Values from experiment

Q: What Curie temperature has been measured for ErFe8.6Mn3.4 (I4/mmm, ThMn12 type, in 50 Oe)?
A: 250 K.

Q: What Curie temperature has been measured for Ho0.5Pr0.5Al2 (in 19 kOe field)?
A: 40 K.

Q: What Curie temperature has been measured for Cu2FeO3F (Fd-3m, spinel)?
A: 658 K.

Task: give the experimental result for YFe10.8W1.2 (I4/mmm, ThMn12 type).
Answer: Curie temperature 500 K

Task: give the experimental result for La(Fe0.90Si0.10)13H1.1 (first-order transition).
Answer: Curie temperature 287 K

Task: give the experimental result for Gd0.8Ho0.2.
Answer: Curie temperature 268 K

Q: What Curie temperature has been measured for Fe0.898Au0.102?
A: 1041 K.

Q: What Curie temperature has been measured for GdFe10Cr2 (I4/mmm, ThMn12 type)?
A: 580 K.